Experimental results

## Pb0.9944Ge0.0056Te (2.6e+17 carriers per cm³, n-type, from soft-mode frequency, cubic to rhombohedral)
Experimental results
ferroelectric Curie temperature: 29 K

## Ba0.98La0.01333TiO3 (ceramic)
Experimental results
ferroelectric Curie temperature: 353 K